Experimental results

| compound | superconducting temperature [K], lab-measured |
|---|---|
| TlBa2Ca2Cu3O9 (Tl-1223, after nitrogen anneals) | 121 |
| Bi2Sr2Ca2Cu3O10 (oxygen-deficient, O10-delta) | 113 |
| Cd (cph) | 0.56 |
| Mo2C (P63/mmc, β, hexagonal L'3) | 2.78 |
| Cr3Ir (Pm-3n, A15) | 0.75 |
| TlBa2CaCu2O7 (film, Tl-1212, end of broad transition, on LaAlO3) | 70 |
| Na0.35CoO2(H2O)1.3 (hydrated, likely composition) | 4.7 |
| Nb0.8Ti0.2N0.74C0.15 (Fm-3m, B1 (NaCl), onset; metal ratio nominal, N and C contents analysed) | 18 |
| MgB2 (P6/mmm, film, 100-150 nm film on c-cut 6H-SiC, hybrid physical-chemical vapour deposition) | 40.8 |
| Bi2Sr2CaCu2O8 (Bi2212, sample-specific) | 84.5 |
| K3C60 (Fm-3m, fcc, onset) | 17.8 |
| Mo (metal without SiO2 addition) | 0.9 |